Reported measurements

## W (polycrystal, clean filament)
Measured results
work function: 105 kcal/mol